Measured properties

Experiment gives AlN (hP4) a unit cell of a = 3.11 Å. Experiments find that Hf2InC (MAX phase) has a unit cell of a = 3.3 Å, c = 14.73 Å. Experiments find that C (graphite, 293 K) has a unit cell of a = 2.46 Å, c = 6.69 Å. Experiment gives Ba2YCu3O7 (powder, orthorhombic) a unit cell of a = 3.817 Å, b = 3.882 Å, c = 11.671 Å. Experiment gives FeSn (β, hP6) a unit cell of a = 5.3 Å. Experiment gives CaNi5H5.52 (powder, γ) a unit cell of a = 9.312 Å, b = 5.312 Å, c = 8.139 Å. Experiments find that Nb0.228Rh0.772 (Pm-3m, L1_2 (AuCu3 type)) has a unit cell of a = 3.844 Å. Experiment gives BaGeF6 (TlSbF6 type) a unit cell of a = 7.3 Å, c = 7.11 Å. Experiments find that GdCo3H4.5 (R-3m, powder, PuNi3 type) has a unit cell of a = 5.284 Å, c = 26.98 Å. Experiments find that Na3H(PO3)4 has a unit cell of a = 11.32 Å, b = 9.95 Å, c = 8.73 Å. Experiment gives YIrGe2 (YIrGe2 type) a unit cell of a = 4.263 Å, b = 15.979 Å, c = 8.813 Å. Experiments find that NiP2 (NiP2 type, monoclinic, annealed at 700 C, with Ni5P4) has a unit cell of a = 6.366 Å. Experiments find that TaSe2 (P63mc, 4Hc) has a unit cell of a = 3.434 Å. Experiments find that Rh0.33Re0.67 (P63/mmc, powder, hcp, nanocrystalline, 110-125 A crystallites, measured at 340 C and corrected to room temperature, 298 K) has a unit cell of a = 2.759 Å. Experiment gives SrFeO3 (perovskite) a unit cell of a = 3.85 Å. Experiments find that Ni48.8Mn29.7Ga21.5 (7M martensite, near-orthorhombic cell in cubic parent axes) has a unit cell of a = 6.19 Å, b = 5.8 Å, c = 5.53 Å. Experiments find that SbSeI (orthorhombic, paraelectric, Pnam setting) has a unit cell of a = 8.686 Å, b = 10.393 Å, c = 4.145 Å. Experiment gives NiAsS (Pa-3, pyrite, As and S randomly distributed) a unit cell of a = 5.66 Å. Experiments find that CuFe2S3 (cubanite) has a unit cell of a = 6.467 Å, b = 11.117 Å, c = 6.231 Å. Experiment gives Ca9Y(PO4)7 (powder, whitlockite type, 298 K) a unit cell of a = 10.431 Å, c = 37.36 Å. Experiments find that TaC (cubic close-packed) has a unit cell of a = 4.454 Å. Experiments find that Yb9.33(SiO4)6O2 (P63/m, powder, apatite) has a unit cell of a = 9.275 Å, c = 6.636 Å. Experiments find that Ba(OH)2(H2O)8 (monoclinic) has a unit cell of a = 11.845 Å, b = 9.277 Å, c = 9.292 Å. Experiments find that CaI2 (P-3m1, CdI2 type) has a unit cell of a = 4.48 Å.